Laboratory data

composition & method & hole mobility [cm²/(V s)] \\
\hline
Se (amorphous, trap-limited drift mobility, drift, 293 K) & experiment & 0.135 \\